Experimental results

formula & method & monoclinic angle β [°] \\
\hline
As8S9 (alacranite) & experiment & 101.9 \\